composition & method & melting point [°C] \\
\hline
NH4SO3NH2 & experiment & 132 \\
HgNa (incongruent, approximate) & experiment & 215 \\
Na2S(H2O)5.5 (congruent) & experiment & 97.5 \\
Na3Al(SO4)3 & experiment & 675 \\
BaAl2O4 & experiment & 1827 \\
Fe2B (incongruent) & experiment & 1407 \\
Rb2ZnCl4 & experiment & 528 \\
GaI3 (monoclinic) & experiment & 210 \\
ZrO2 (Fm-3m, cubic fluorite, approximate) & experiment & 2710 \\
Nb2O5 (monoclinic) & experiment & 1512 \\
CaSiO3 (pseudowollastonite) & experiment & 1544 \\
CuGaGeS4 (tetragonal, approximate) & experiment & 1000 \\